Measured properties

Q: What standard entropy has been measured for GdCl3(H2O)6 (298 K)?
A: 408 J/(mol K).

Q: What standard entropy has been measured for SiC (298 K)?
A: 17 J/(mol K).